Laboratory data

Ir (293 K) | measured | resistivity 5.289 μΩ cm